Values from experiment

By experiment, one obtains for Dy1.2Mo6S8 (Chevrel) a superconducting temperature of 2.1 K. Measurements on UPd2Al3 (polycrystal) yield a superconducting temperature of 2 K. Measurements on PrOs4Sb12 (Im-3, filled skutterudite, upper of two transitions) yield a superconducting temperature of 1.85 K. Measurements on Bi2Sr2CaCu2O8 (Bi2212, onset) yield a superconducting temperature of 94.4 K.